In the laboratory, Zn(CN)2 (for Zn-C, 11.4 K) shows a bond length of 2 Å.
In the laboratory, YB4 (P4/mbm, UB4 type, shortest Y-B, for Y-B) shows a bond length of 2.7 Å.
In the laboratory, Y0.4Pr0.6Ba2Cu3O7 (orthorhombic, Ba-O(4) bond, for Ba-O) shows a bond length of 2.9 Å.
According to lab measurements, BaNd2ZnO5 (I4/mcm, shortest Nd-O distance, for Nd-O) has a bond length of 2.3 Å.
According to lab measurements, Np (α, oP8, for Np-Np, 298 K) has a bond length of 2.6 Å.
In the laboratory, Ag (cF4, for Ag-Ag, 298 K) shows a bond length of 2.9 Å.
In the laboratory, Al2SiO5 (kyanite, mean of six, M1 site, for Al-O) shows a bond length of 1.9 Å.
According to lab measurements, BaSi4O9 (mean over octahedral Si site, for Si-O, 298 K) has a bond length of 1.8 Å.